Gap
- HgEuSnS₄: 2.14 eV
- LiMo₆S₈: 0 eV